Measured properties

SiO2 (along c, 150 K) was studied experimentally, and its thermal conductivity equals 27.3 W/(m K).